- Ce (Im-3m, δ, bcc, for Ce): activation energy of diffusion (experimental) 90 kJ/mol
- Nb (for C, 1203 to 2073 K): activation energy of diffusion (experimental) 158.7 kJ/mol
- Cr0.328Fe0.149Ni0.523 (polycrystal, for Fe, 1286 to 1536 K): activation energy of diffusion (experimental) 273 kJ/mol
- NiO (for Fe, 1273 to 1473 K): activation energy of diffusion (experimental) 193.4 kJ/mol
- MgAl2O4 (Fd-3m, spinel, for O): activation energy of diffusion (experimental) 404 kJ/mol
- Pr7O12 (ι, for O, 1103 to 1203 K): activation energy of diffusion (experimental) 79.947 kJ/mol
- Nb0.15Ti0.85 (polycrystal, for Nb, 1123 to 1573 K): activation energy of diffusion (experimental) 164.5 kJ/mol
- Mo (for Nb, 2123 to 2623 K): activation energy of diffusion (experimental) 452.6 kJ/mol
- Zr0.9646Fe0.0354 (polycrystal, for Zr, 1188 to 1470 K): activation energy of diffusion (experimental) 140.8 kJ/mol
- W (for S, 2153 to 2453 K): activation energy of diffusion (experimental) 292.2 kJ/mol
- Fe3Al (Im-3m, A2, approximate composition, for Fe): activation energy of diffusion (experimental) 204 kJ/mol
- Mg (for La, 813 to 868 K): activation energy of diffusion (experimental) 102 kJ/mol
- Nb (for H, 120 to 300 K): activation energy of diffusion (experimental) 6.56 kJ/mol
- La0.5Sr0.5FeO3 (chemical diffusion, oxygen-deficient (3-x), for O): activation energy of diffusion (experimental) 119 kJ/mol
- CaF2 (for Ca, 1260 to 1519 K): activation energy of diffusion (experimental) 400.3 kJ/mol
- Th (alpha, for H, 573 to 1173 K): activation energy of diffusion (experimental) 40.8 kJ/mol
- Fe (approximate, above about 350 K, low dislocation density, for H): activation energy of diffusion (experimental) 7.6 kJ/mol
- MgO (for Fe, 1583 to 1963 K): activation energy of diffusion (experimental) 175.67 kJ/mol
- Ni3Al (for Ni): activation energy of diffusion (experimental) 302 kJ/mol
- Pb (fcc, for Pb): activation energy of diffusion (experimental) 108.4 kJ/mol
- Cr0.477Ni0.523 (polycrystal, for Ni, 1223 to 1473 K): activation energy of diffusion (experimental) 288.9 kJ/mol
- Cu (for Cu): activation energy of diffusion (experimental) 213 kJ/mol
- CaO (single crystal and polycrystal, for Ca, 1173 to 1873 K): activation energy of diffusion (experimental) 338.6 kJ/mol
- Pb (fcc, self-diffusion, for Pb): activation energy of diffusion (experimental) 108 kJ/mol